Experiments find that (NH4)2SO4 (298 K) has a standard entropy of 220.1 J/(mol K).
Experiments find that CdO (298 K) has a standard entropy of 54.8 J/(mol K).
Experiments find that HgS (red, 298 K) has a standard entropy of 82.46 J/(mol K).
Experiments find that CoAl (cubic, 298 K) has a standard entropy of 54.4 J/(mol K).
Experiments find that Y2O3 (cubic, 298 K) has a standard entropy of 99 J/(mol K).
Experiments find that Sn2Sb2Se5 (298 K) has a standard entropy of 396.8 J/(mol K).
Experiment gives Co(NO3)2(H2O)6 (monoclinic) a standard entropy of 474 J/(mol K).
Experiment gives Na2O2 (298 K) a standard entropy of 94.622 J/(mol K).
Experiment gives Fe3C (298 K) a standard entropy of 104.7 J/(mol K).
Experiments find that KClO4 (Pnma, orthorhombic, 298 K) has a standard entropy of 151 J/(mol K).
Experiment gives B2O3 (α (hexagonal)) a standard entropy of 53.97 J/(mol K).
Experiment gives As2S3 (amorphous, 298.15 K) a standard entropy of 200 J/(mol K).
Experiments find that CoS2 (cattierite, 298 K) has a standard entropy of 74.8 J/(mol K).
Experiment gives In(OH)3 (298 K) a standard entropy of 104.6 J/(mol K).
Experiment gives NiSe2 (cubic, 298 K) a standard entropy of 103.5 J/(mol K).
Experiment gives PbCl2 a standard entropy of 136.3 J/(mol K).
Experiment gives GeSb8Te13 (layered tetradymite-like, silver-saturated, extrapolated from 455-505 K, 298 K) a standard entropy of 1051.8 J/(mol K).
Experiment gives Co3N (298 K) a standard entropy of 98.8 J/(mol K).
Experiment gives BN (298 K) a standard entropy of 14.8 J/(mol K).
Experiment gives Cd (α, 298 K) a standard entropy of 51.8 J/(mol K).
Experiment gives CoAl2O4 (cubic, 298 K) a standard entropy of 99.6 J/(mol K).
Experiments find that NaF (298 K) has a standard entropy of 51.3 J/(mol K).
Experiments find that NiSO4(H2O)7 has a standard entropy of 379 J/(mol K).
Experiments find that CrI2 (298 K) has a standard entropy of 154.49 J/(mol K).
Experiment gives Zr (α, hexagonal, 298 K) a standard entropy of 39 J/(mol K).
Experiments find that Cu3BiS3 (298 K) has a standard entropy of 264 J/(mol K).
Experiments find that CeS (298 K) has a standard entropy of 78.2 J/(mol K).
Experiment gives Ag2S (alpha, orthorhombic, 298 K) a standard entropy of 144.01 J/(mol K).
Experiment gives Al2Si2O5(OH)4 (kaolinite, 298.15 K) a standard entropy of 200.4 J/(mol K).
Experiments find that Tl5Se2Br (298 K) has a standard entropy of 447.6 J/(mol K).
Experiments find that Fe2O3 (hematite, 298.15 K) has a standard entropy of 87.61 J/(mol K).
Experiments find that CaMoO4 (298 K) has a standard entropy of 122.6 J/(mol K).